Q: What core-level binding energy has been measured for Au (4s, for Au)?
A: 762.1 eV.